Measurements on KBr (along <100>) yield a Knoop hardness of 7 kgf/mm².
By experiment, one obtains for C (Fd-3m, polycrystal, diamond, CVD) a Knoop hardness of 7500 kgf/mm².
Measurements on Al2O3 (R-3c, sapphire, 1000 g load, random direction) yield a Knoop hardness of 1370 kgf/mm².
Measurements on TiN (Fm-3m, rock-salt (B1), K100 microhardness) yield a Knoop hardness of 1770 kgf/mm².
Measurements on C (Fd-3m, diamond, listed as H100) yield a Knoop hardness of 8820 kgf/mm².
By experiment, one obtains for Al2O3 (R-3c, corundum) a Knoop hardness of 2100 kgf/mm².
By experiment, one obtains for SiC (HK0.1, 298 K) a Knoop hardness of 2450 kgf/mm².
Measurements on MgO (0.6 kg load) yield a Knoop hardness of 692 kgf/mm².
By experiment, one obtains for TaC ((001) face, along [100], 298 K) a Knoop hardness of 1650 kgf/mm².
By experiment, one obtains for Y2O3 (ceramic, 100 gf load, dense hot-pressed, grain size about 1 um, 298 K) a Knoop hardness of 900 kgf/mm².